Reported measurements

composition, source, density [g/cm³]
"Ta (cubic, 298 K)", experimental, 17
"Au (given as specific gravity, pure)", experimental, 19
"CaTiO3 (perovskite, mineral, listed as specific gravity)", experimental, 4
"Zn3(PO4)2(H2O)4 (Pnma, hopeite)", experimental, 3
BN (γ (dense hexagonal)), experimental, 3.5
"Se (amorphous, vitreous, 293 K)", experimental, 4.3
"Cu2As2O7(H2O)3 (geminite, measured specific gravity)", experimental, 3.7
Mg3Si2O5(OH)4 (antigorite), experimental, 2.6
"Ta (bcc, 298 K)", experimental, 17
Gd2O3 (theoretical (fully dense)), experimental, 7.4
"CaO (Fm-3m, rock salt)", experimental, 3.3
"Cu3AsS4 (I-42m, tetragonal, natural mineral, minor Sb)", experimental, 4.4
CaZn(CO3)2 (minrecordite), experimental, 3.5
"NaFeS2(H2O)2 (C2/c, erdite, calculated from X-ray cell)", experimental, 2.2
Mg5(CO3)4(OH)2(H2O)4 (298 K), experimental, 2.3
Se (amorphous), experimental, 4.2
"V2O3 (R-3c, corundum, 298 K)", experimental, 5
"As (α, hexagonal, 287 K)", experimental, 5.7
As (printed as specific gravity), experimental, 5.7
Li3Mg3B2N5 (tetragonal), experimental, 1.9
Sn (293 K), experimental, 7.3
"Nd4Re2O11 (P42/n, directly measured density)", experimental, 8.1
Na2S2O7 (P-1), experimental, 2.7
"CdIn2Se4 (P-42m, direct experimental density, not x-ray)", experimental, 5.5